Reported measurements

composition, source, Curie-Weiss temperature [K]
Gd7Rh3 (Curie-Weiss fit above 470 K), experimental, 175
"Sr(Cu0.92Zn0.08)2O3 (approximate, Curie-Weiss fit 15-30 K)", experimental, -2
MnS (face-centred cubic), experimental, -528
CoVO3 (triclinic distorted ilmenite), experimental, -22
"AmO2 (Fm-3m, CaF2 type)", experimental, -41
"UOSe (P4/nmm, PbFCl type, Curie-Weiss fit below 300 K transition)", experimental, -10
Cs2MnCoF6 (12R), experimental, -61
"SmCu4Al8 (I4/mmm, ThMn12 type)", experimental, -40
Mn0.3NbS2 (from data below 100 K), experimental, 40
Nd0.5Ca0.2Sr0.3MnO3, experimental, 200.27
Eu2SiO4 (orthorhombic), experimental, 10
"Yb0.95Fe4Sb12 (Im-3, filled skutterudite)", experimental, 49
"GdMnB4 (Pbam, Curie-Weiss fit above 77 K)", experimental, 90
"La0.2Y0.8TiO3 (Pnma, fit with temperature-independent term)", experimental, 1
"NpC (Fm-3m, NaCl type)", experimental, 225
EuCl2, experimental, 0